compound & method & refractive index \\
\hline
Na4P2O6(H2O)10 (at 589 nm, least principal value) & experiment & 1.477 \\